Values from experiment

compound & method & saturation magnetisation [T] \\
\hline
Fe (polycrystal, magnetic iron sheet, saturation induction) & experiment & 2.1 \\